Measured properties

In the laboratory, CuCl2(H2O)2 (approximate value) shows a Néel temperature of 4 K. In the laboratory, BiFeO3 (R3c, rhombohedrally distorted perovskite, G-type) shows a Néel temperature of 640 K. In the laboratory, Co3B7O13Br shows a Néel temperature of 20 K. In the laboratory, CeCu2Si2 (in 5 T magnetic field perpendicular to a-b plane, approximate, A/S-type crystal) shows a Néel temperature of 0.6 K. According to lab measurements, NpP (Fm-3m) has a Néel temperature of 130 K. In the laboratory, YBa2Cu3O6.18 (plane Cu2 ordering) shows a Néel temperature of 368 K. According to lab measurements, CeAs (type I order) has a Néel temperature of 7.2 K. In the laboratory, NiCl2 (CdCl2 type) shows a Néel temperature of 50 K. According to lab measurements, ErSi has a Néel temperature of 10 K. In the laboratory, DyCrO3 (distorted perovskite, slightly canted, impurity phase in DyCrO4 sample) shows a Néel temperature of 150 K. According to lab measurements, La2CuO4 (approximate value) has a Néel temperature of 310 K. According to lab measurements, DyBa2Cu3O7 (powder, Dy ordering) has a Néel temperature of 0.9 K.